Reported measurements

By experiment, one obtains for La2O3 (apparent (Richardson) work function) a work function of 3.2 eV.
Measurements on Pt ((100) face, clean surface) yield a work function of 5.8 eV.
By experiment, one obtains for Sm a work function of 3 eV.
By experiment, one obtains for Ho a work function of 3.1 eV.
Measurements on Ir ((110) face, fcc, region around the pole) yield a work function of 5 eV.
Measurements on CuO (film, polycrystalline thin film) yield a work function of 5.9 eV.
By experiment, one obtains for Ge (clean surface, nearly intrinsic) a work function of 4.8 eV.
Measurements on W ((013) face) yield a work function of 4.3 eV.